Laboratory data

CuS (covellite) by measurement -> density 4.7 g/cm³
Cu2O (specific gravity, 293 K) by measurement -> density 6 g/cm³
CaV2P2O10(H2O)5 (sincosite) by measurement -> density 2.8 g/cm³
Na2B4O5(OH)4(H2O)8 (C2/c, borax, specific gravity) by measurement -> density 1.7 g/cm³
Sb (crystallographic or handbook density) by measurement -> density 6.7 g/cm³
Nb3Sn by measurement -> density 8.9 g/cm³
Cu2SiS3 (H.T.) by measurement -> density 3.8 g/cm³
Nb3B2 (P4/mbm, D5a, tetragonal, calculated from lattice constants) by measurement -> density 8 g/cm³
Na2SO3(H2O)7 (given as specific gravity) by measurement -> density 1.6 g/cm³
TeO2 (Pbca, tellurite, from unit cell) by measurement -> density 5.7 g/cm³
Al2Cu (θ, tetragonal) by measurement -> density 4.3 g/cm³
Nd6CoGe2S14 (hexagonal, X-ray density) by measurement -> density 5 g/cm³
Rb (298 K) by measurement -> density 1.6 g/cm³
S6(NH)2 by measurement -> density 2 g/cm³
CaTiO3 (perovskite, specific gravity) by measurement -> density 4 g/cm³
Hg5O4Cl2 (Ibam, pinchite, natural mineral specimen) by measurement -> density 9.5 g/cm³
SrCrO4 (288 K) by measurement -> density 3.9 g/cm³
Fe2O3 (R-3c, hematite, mineral specific gravity) by measurement -> density 5.3 g/cm³
NaNbO3 (Pbcm, orthorhombic) by measurement -> density 4.5 g/cm³
W0.742Re0.258 (293 K) by measurement -> density 20 g/cm³
Ge7Sb2Te10 (cubic, quenched metastable high-temperature phase) by measurement -> density 6.3 g/cm³
Al3Ti (ordered tetragonal) by measurement -> density 3.4 g/cm³
ZnCl2 (tetragonal) by measurement -> density 2.9 g/cm³
Mo2Re3 (approximate) by measurement -> density 16 g/cm³
FeS2 (Pnn2, marcasite, X-ray density) by measurement -> density 4.9 g/cm³
Cs2Mg(SO4)2(H2O)6 (293 K) by measurement -> density 2.7 g/cm³
Mg (polycrystal, extruded powder compact, 0.13% porosity) by measurement -> density 1.7 g/cm³
CaMoO4 (X-ray density) by measurement -> density 4.3 g/cm³
La5S7 by measurement -> density 4.9 g/cm³
NaBO2(H2O)4 (triclinic, given as specific gravity) by measurement -> density 1.7 g/cm³
Cu (Fm-3m, fcc, 298 K) by measurement -> density 8.9 g/cm³
Ba6Ti17O40 (C2/c, X-ray density) by measurement -> density 4.8 g/cm³